Experimental results

As measured, CrSi2 (300 K) is found to have a band gap of 0.3 eV.
C (Fd-3m, film, diamond, high-quality polycrystalline CVD film) was studied experimentally, and its band gap equals 5.5 eV.
CsCuS6 was studied experimentally, and its band gap equals 2.2 eV.
AlAs (cubic, indirect, 300 K) was studied experimentally, and its band gap equals 2.15 eV.
As measured, CuFeS2 (I-42d, chalcopyrite) is found to have a band gap of 0.5 eV.
AlAs (F-43m, zincblende) was studied experimentally, and its band gap equals 2.25 eV.
Ga0.5In0.5P (film, CuPt-ordered, CuPt-type ordered, on 2° misoriented GaAs(100), photoreflectance, 298 K) was studied experimentally, and its band gap equals 1.76 eV.
ZrTe5 (surface layer on cleaved bulk crystal terrace, approximate, scanning tunneling spectroscopy) was studied experimentally, and its band gap equals 0.1 eV.
PbI2 was studied experimentally, and its band gap equals 2.55 eV.
As measured, SnS (film, indirect, as-deposited p-type electrodeposit) is found to have a band gap of 1.17 eV.
Os2Si3 (approximate, from high-temperature resistivity, electrical resistivity) was studied experimentally, and its band gap equals 2.3 eV.
As measured, WO3 (indirect, highly crystalline) is found to have a band gap of 2.6 eV.
Ga0.15Al0.85As (indirect, composition approximate) was studied experimentally, and its band gap equals 2.1 eV.
As measured, Ag2S is found to have a band gap of 0.92 eV.
InAs (80 K) was studied experimentally, and its band gap equals 0.39 eV.
InN (film, direct, approximate value, 298 K) was studied experimentally, and its band gap equals 0.7 eV.
CuInSe2 (film, Cu-rich film, Cu:In:Se = 26:22:52) was studied experimentally, and its band gap equals 0.95 eV.
As measured, ZnSe (zincblende, direct, T up to about 10 K, 10 K) is found to have a band gap of 2.82 eV.
Cu2CdSnS4 was studied experimentally, and its band gap equals 1.41 eV.
CdS (direct) was studied experimentally, and its band gap equals 2.3 eV.
BaB2O4 (β, direct, 298 K) was studied experimentally, and its band gap equals 6.43 eV.
Al0.476In0.524As (direct, lattice matched to InP, 77 K) was studied experimentally, and its band gap equals 1.51 eV.
CrSb2 (Pnnm, marcasite/loellingite type, thermal gap, from slope Eg/2kT, resistivity vs temperature, 300 to 550 K) was studied experimentally, and its band gap equals 0.16 eV.
As measured, TiO2 (I41/amd, anatase) is found to have a band gap of 3.3 eV.